Values from experiment

CoSi2 was studied experimentally, and its linear thermal expansion coefficient equals 10.14 10⁻⁶/K.

U0.76Pu0.19Am0.03Np0.02O2 (ceramic, inert atmosphere, O/M not controlled, porous sintered sample, 373 to 1073 K) was studied experimentally, and its linear thermal expansion coefficient equals 10.91 10⁻⁶/K.

As measured, AlN (substrate, rounded guide value) is found to have a linear thermal expansion coefficient of 4.6 10⁻⁶/K.

Ca0.7Sr0.3F2 (Fm-3m, powder, fluorite, 678 K) was studied experimentally, and its linear thermal expansion coefficient equals 21.42 10⁻⁶/K.

As measured, Co (hcp, 273 to 373 K) is found to have a linear thermal expansion coefficient of 13 10⁻⁶/K.

Cu (1000 K) was studied experimentally, and its linear thermal expansion coefficient equals 22.26 10⁻⁶/K.

YPO4 (I41/amd, zircon, along c, 293 to 793 K) was studied experimentally, and its linear thermal expansion coefficient equals 5.9 10⁻⁶/K.

As measured, LiB3O5 (along a, 973 K) is found to have a linear thermal expansion coefficient of 28.5 10⁻⁶/K.